Reported measurements

composition	bond length (measured) [Å]
Mg0.994Fe1.006SiO4 (Pnma, olivine, mean over M1 and M2 octahedra, for (Mg,Fe)-O, 297 K)	2.144
Cs2MnCl4(H2O)2 (Mn-O(water) bond, for Mn-O)	2.13
KMg3AlSi3O10(OH)2 (phlogopite, mean of six, M2 site, for Mg-O)	2.064
Gd9.33(SiO4)6O2 (P63/m, apatite, mean over seven-coordinated 6h site, for Gd-O)	2.41
Na2O (antifluorite, for Na-O)	2.408
VO2 (P42/mnm, rutile, V-V distance along straight chain, for V-V)	2.85
Mg2SiO4 (Pnma, forsterite, mean over Mg(1) octahedron, for Mg-O, 1873 K)	2.148
AlF3(H2O)3 (P4/n, β (rosenbergite), bridging corner F, for Al-F)	1.827
BeO (bonds very nearly equal, for Be-O)	1.65
NbC (Fm-3m, NaCl type, for Nb-C)	2.216
SiO2 (low quartz (α-quartz), longer of two Si-O distances, for Si-O)	1.617
YBa2Cu3O7 (Pmmm, orthorhombic, Ba-O(1) bond, for Ba-O)	2.747
AlP (tetrahedral structure, zinc blende or wurtzite, for Al-P)	2.36
K3IO (for K-I)	3.73
CsErTa6Br18 (within Ta6 cluster, for Ta-Ta)	2.898
Na2UO4 (Cmmm, α, shorter uranyl bond (2x), for U-O)	1.9
ErRh4B4 (P42/nmc, primitive tetragonal, for Er-B)	3.02
Cu(UO2)2(PO4)2(H2O)8 (meta-torbernite, shorter uranyl bond, first listed U site, for U-O)	1.77
SrFe2As2 (I4/mmm, ThCr2Si2 type, for Sr-As, 250 K)	3.2677
Th3P4 (I-43d, Th3P4 type, for Th-P)	2.98
Al2SiO5 (andalusite, mean over octahedral M1 site, for Al-O)	1.935
Cs3H(SeO4)2 (high-temperature modification, mean, high-temperature modification, O coordinated by three metal atoms, not H-bonded, for Se-O)	1.625
PrO2 (Fm-3m, fluorite, for Pr-O)	2.32
MnF3 (monoclinic, middle of three Mn-F pairs, Jahn-Teller distorted octahedron, for Mn-F)	1.91
TcOF4 (terminal fluorine, for Tc-F)	1.81
Ho4(Si3O10)(SiO4) (P-1, type B rare-earth disilicate, triclinic, mean in third tetrahedron of Si3O10 chain, for Si-O)	1.65
GdAl3 (P63/mmc, powder, Ni3Sn type, for Al-Al)	2.75
CuAlO2 (R-3m, delafossite, for Cu-O)	1.86
UTeN (P4/nmm, PbFCl type, for U-N)	2.35
BaNH (rocksalt-based, for Ba-N)	2.92
NiTe2 (CdX2 type (layered), for Ni-Te)	2.59
Li4PbO4 (Cmcm, orthorhombic, for Pb-O)	2.08